Measured properties

composition	melting point (experimental) [°C]
CNCl	-5.2
Rb3ScF6 (cryolite type)	1120
Cu4NiSi2S7 (congruent)	954
SrBr2	657
Ga2O3	1800
MnCl2 (scacchite)	650
Ca7(PO4)2(SiO4)2 (nagelschmidtite)	1760
Se (grey)	217
SmGaSb2	1050
Cu2S	1115
TeF4	129.6
VOCl3	-79.5